Reported measurements

ZrO2 (ceramic, monoclinic (baddeleyite), 298 K) | measured | monoclinic angle β 99.225 °